- MnAu3 (ordered): magnetic order (lab-measured) antiferromagnetic
- YVO3 (Pnma, GdFeO3-type perovskite, G-type spin order of V): magnetic order (lab-measured) antiferromagnetic